Experiments find that Al(SO4)(OH)(H2O)5 (P21/c, jurbanite, measured specific gravity) has a density of 1.8 g/cm³.